Measured properties

compound, source, shear modulus [GPa]
"Mg2Al4Si5O18 (ceramic, cordierite, 98.4% dense, 298 K)", experimental, 51
Au (fcc), experimental, 28.3